Measured properties

Cr2O3 (R-3c, corundum) by measurement -> Vickers or Knoop hardness 29 GPa
Si3N4 (β) by measurement -> Vickers or Knoop hardness 17 GPa